Experimental results

Experiment gives NiTi (B19') a monoclinic angle β of 98.1 °.